| compound | refractive index, measured |
|---|---|
| InAs (at 3444 nm, at the band-gap wavelength, 300 K) | 3.52 |
| KNbO3 (Amm2, at 532 nm, orthorhombic, least principal value, 298 K) | 2.2022 |
| As2S3 (amorphous, glass, infrared window material) | 2.4 |
| LiAlSi4O10 (at 589 nm, petalite, natural crystal, greatest principal value) | 1.518 |
| SiO2 (at 589 nm, low tridymite (monoclinic), least principal value) | 1.47 |
| SnO2 (at 589 nm, cassiterite, greatest principal value) | 2.097 |
| FeWO4 (P2/c, at 589 nm, ferberite, middle principal value) | 2.305 |
| KCl (at 10018.4 nm, sylvite, 291 K) | 1.4566 |
| Si (film, infrared, transparent 1.1-10 um) | 3.5 |
| CsRh(SO4)2(H2O)12 (at 670.8 nm, alum) | 1.5063 |
| CdS (at 1150 nm, hexagonal (6mm), along c) | 2.336 |
| Si3N4 (at 589 nm, α, in the basal plane) | 2.05 |
| SiO2 (quartz (rock crystal), greatest principal value) | 1.553 |
| Cs (at 589 nm) | 0.321 |
| Na3Sc(SO4)3(H2O)5 (P63, at 589 nm, hexagonal, along c) | 1.52 |
| SbI3 (R-3, at 671 nm, along c) | 2.36 |
| (CrPO4)2(H2O) (at 589 nm, approximate mean index, strongly birefringent) | 1.81 |
| CdTe (at 23350 nm) | 2.58 |
| CoErF5 (at 589 nm, least principal value) | 1.546 |
| AlSO4(OH)(H2O)5 (at 589 nm, jurbanite, least principal value) | 1.459 |
| Y3Al5O12 (Ia-3d, garnet) | 1.8 |
| NaAl3(PO4)2(OH)4 (at 589 nm, brazilianite, greatest principal value) | 1.623 |
| CuO (average index) | 2.84 |
| MnCO3 (R-3c, at 589 nm, rhodochrosite, along c, 298 K) | 1.595 |
| CaCO3 (at 687 nm, calcite, along c) | 1.48 |
| ZnS (infrared optical material) | 2.2 |
| Na2H2P2O6(H2O)6 (at 589 nm, greatest principal value) | 1.5041 |
| BaTiO3 (P4mm, at 546 nm, tetragonal perovskite, in the basal plane) | 2.44 |
| Al2O3 (R-3c, at 589 nm, corundum, least principal value) | 1.762 |
| CaV6O16(H2O)9 (at 671 nm, metahewettite, approximate, greatest principal value) | 2.23 |
| KAlSi2O6 (at 589 nm, leucite, low-temperature tetragonal β, mean index) | 1.512 |
| Tl2Mg(SeO4)2(H2O)6 (at 589 nm, middle principal value) | 1.6337 |